Task: give the experimental result for Na6CO3(SO4)2 (at 589 nm, burkeite, least principal value).
Answer: refractive index 1.448

Task: give the experimental result for AgCl (extrapolated to infinite wavelength).
Answer: refractive index 2.004

Task: give the experimental result for KBe2BO3F2 (at 632.8 nm, in the basal plane).
Answer: refractive index 1.478

Q: What refractive index has been measured for TiO2 (P42/mnm, at 500 nm, rutile)?
A: 2.7.